According to lab measurements, NaCl (intrinsic, total conductivity, from sigma T, for Na, 873 to 993 K) has an activation energy of ionic conduction of 1.998 eV.